Measured properties

Measurements on Al2O3 (ceramic, at 1 kHz, 99.9% alumina, 3.96 g/cm3) yield a static permittivity of 9.9.

By experiment, one obtains for ZnTe (F-43m, zincblende) a static permittivity of 9.1.

By experiment, one obtains for Mg2Al4Si5O18 (ceramic, cordierite, microwave frequency) a static permittivity of 6.

Measurements on SiO2 (quartz, static, in the basal plane) yield a static permittivity of 4.49.

Measurements on HfO2 (film, solution-processed, annealed at 450 C) yield a static permittivity of 18.8.

By experiment, one obtains for Pb0.988(Ti0.48Zr0.52)0.976Nb0.024O3 (ceramic, poled, constant strain (clamped), along a) a static permittivity of 916.

Measurements on (Mg0.95Zn0.05)2TiO4 (Fd-3m, ceramic, spinel, microwave frequency) yield a static permittivity of 15.48.

By experiment, one obtains for GdAlO3 (orthorhombic, microwave frequencies) a static permittivity of 19.5.

By experiment, one obtains for Al2O3 (ceramic, 99.5% alumina) a static permittivity of 10.

By experiment, one obtains for BaTiO3 (ceramic, approximate value) a static permittivity of 1200.

By experiment, one obtains for ZrSiO4 (ceramic, zircon) a static permittivity of 7.8.

Measurements on CdTe (298 K) yield a static permittivity of 10.3.

Measurements on HfO2 (approximate typical value) yield a static permittivity of 20.

Measurements on Ni3B7O13I (eps11, along a, 260 K) yield a static permittivity of 14.

By experiment, one obtains for ZrO2 (film, orthorhombic, at 1 MHz, annealed in air at 1073 K, on Si with interfacial SiO2 layer) a static permittivity of 24.5.

By experiment, one obtains for KNbO3 (orthorhombic, eps33, unclamped, along c, 298 K) a static permittivity of 55.